Values from experiment

compound & method & band gap [eV] \\
\hline
GaN (Varshni fit extrapolated to 0 K, 0 K) & experiment & 3.5 \\
Ti2O3 & experiment & 0.1 \\
CdO (polycrystal, indirect, degenerate n-type, lower electron concentration (1-4e19 cm-3), photocurrent quantum-yield spectra) & experiment & 0.9 \\
C (monolayer, graphene, large-area graphene, zero-gap) & experiment & 0.0 \\